compound & method & monoclinic angle β [°] \\
\hline
GeAs (GaTe type, monoclinic) & experiment & 101 \\
Rb2Sb8S13(H2O)3.28 & experiment & 97 \\
Sm2(OH)4SO4(H2O)2 (powder) & experiment & 90 \\
Co2(OH)3Br (α, botallackite type) & experiment & 92 \\
NaNbO3 (monoclinic, pseudo-cubic subcell, synthetic, 298 K) & experiment & 91 \\
(NH4)2V6O16 & experiment & 96 \\
BiP5O14 (type I) & experiment & 91 \\
Ca(Al2Si4)O12(H2O)4 (laumontite) & experiment & 111 \\
Cs0.92K0.08NaFe9(PO4)6F2 (A2/m setting) & experiment & 114 \\
B4H10 & experiment & 106 \\
CaHPO4(H2O)2 (monoclinic) & experiment & 118 \\
BaCdAlF7 (BaMnGaF7 type) & experiment & 92 \\